[experimental] SiC (1800 K): linear thermal expansion coefficient = 6.5 10⁻⁶/K
[experimental] Mn (listed at 300 °C, possibly mean from 0 °C, 573 K): linear thermal expansion coefficient = 32.23 10⁻⁶/K
[experimental] Mg2Al4Si5O18 (cordierite, mean over directions, crystallized from glass, 295 to 1073 K): linear thermal expansion coefficient = 1.17 10⁻⁶/K
[experimental] CaCO3 (R-3c, calcite, in the basal plane, 293 K): linear thermal expansion coefficient = -3.7 10⁻⁶/K
[experimental] Si3N4 (P31c, α, bulk, 298 to 1273 K): linear thermal expansion coefficient = 2.87 10⁻⁶/K
[experimental] AlN (ceramic, mean up to 200 C): linear thermal expansion coefficient = 4.4 10⁻⁶/K
[experimental] GdB6 (cubic): linear thermal expansion coefficient = 8.64 10⁻⁶/K
[experimental] Cd (in the basal plane, 83 to 291 K): linear thermal expansion coefficient = 18.5 10⁻⁶/K
[experimental] LiTaO3 (along a): linear thermal expansion coefficient = 16.2 10⁻⁶/K
[experimental] Al2O3 (polycrystalline fibre, along fibre): linear thermal expansion coefficient = 8.3 10⁻⁶/K
[experimental] Cr (500 K): linear thermal expansion coefficient = 8.8 10⁻⁶/K
[experimental] SiC (P63mc, 6H, along c, 700 K): linear thermal expansion coefficient = 4.68 10⁻⁶/K
[experimental] C (diamond, 293 K): linear thermal expansion coefficient = 0.91 10⁻⁶/K
[experimental] Y (673 K): linear thermal expansion coefficient = 10.8 10⁻⁶/K
[experimental] TiO2 (300 K): linear thermal expansion coefficient = 8.3 10⁻⁶/K
[experimental] Hf (293 to 673 K): linear thermal expansion coefficient = 6.3 10⁻⁶/K